Laboratory data

Experiment gives InSe (0 K) a band gap of 1.32 eV. Experiment gives Ag3SbS3 (R3c, approximate) a band gap of 1.9 eV. Experiments find that Ir3Si5 (approximate, undoped, from high-temperature resistivity, electrical resistivity) has a band gap of 1.2 eV. Experiment gives GaP (zincblende, indirect, 0 K) a band gap of 2.35 eV. Experiment gives Gd2O3 (cubic) a band gap of 5.4 eV. Experiment gives GaAs (direct, E0 critical point, 300 K) a band gap of 1.43 eV. Experiments find that Ga0.64Al0.36As (at direct-indirect crossover composition, electroluminescence, 300 K) has a band gap of 1.92 eV. Experiment gives Mg3Sb2 (0 K) a band gap of 0.82 eV. Experiment gives ZnCe6Si2S14 (hexagonal) a band gap of 1.8 eV. Experiments find that TiO2 (film, anodic passive film) has a band gap of 3.4 eV. Experiment gives GaP (F-43m, sphalerite, conduction minimum at X) a band gap of 2.26 eV. Experiment gives BP (adamantine, 300 K) a band gap of 2.0 eV. Experiment gives NiO (Fm-3m, rock salt) a band gap of 3.7 eV. Experiments find that CdS (direct, 298 K) has a band gap of 2.4 eV. Experiment gives P (black phosphorus, layered) a band gap of 0.3 eV. Experiments find that Pb5Bi18Se32 (monoclinic, indirect) has a band gap of 0.27 eV. Experiments find that Fe2O3 (300 K) has a band gap of 2.1 eV. Experiment gives In0.02Ga0.98N (film, n-type, MOVPE on sapphire, photoluminescence, 298 K) a band gap of 3.3 eV. Experiment gives Si (from slope of log resistance against 1/T, intrinsic resistance vs temperature) a band gap of 1.12 eV. Experiments find that Cu2ZnSiSe4 (Pmn21, wurtz-stannite, indirect, 300 K) has a band gap of 2.2 eV. Experiments find that P (red) has a band gap of 2.0 eV. Experiment gives GaAs (sample near liquid-helium temperature) a band gap of 1.53 eV. Experiment gives Te (thermal gap from temperature dependence of intrinsic concentration, intrinsic carrier concentration) a band gap of 0.33 eV. Experiment gives C (diamond II) a band gap of 5.47 eV.